Measured properties

compound	Néel temperature (measured) [K]
CeAs	7.5
K3Fe(CN)6 (P21/c)	0.129